Values from experiment

| composition | Young's modulus [GPa], measured |
|---|---|
| Ba | 13 |